NiSO4(H2O)7 (orthorhombic, 298 K) | measured | standard entropy 379 J/(mol K)
CaHPO4(H2O)2 (298 K) | measured | standard entropy 189 J/(mol K)
CaSO4(H2O)0.5 (α, coarse-crystalline, 298 K) | measured | standard entropy 130 J/(mol K)
CaCO3 (calcite, 298 K) | measured | standard entropy 92 J/(mol K)
Ti (298 K) | measured | standard entropy 30 J/(mol K)
CaTiO3 (298 K) | measured | standard entropy 94 J/(mol K)
CaS (oldhamite, 298.15 K) | measured | standard entropy 57 J/(mol K)
NaOH (298 K) | measured | standard entropy 64 J/(mol K)